compound, source, refractive index
"As2S2 (realgar, lithium light, middle principal value, 298 K)", measured, 2.59
"BaSO4 (at 486.1 nm, middle principal value)", measured, 1.641